TaN (298 K) | measured | standard entropy 41.8 J/(mol K)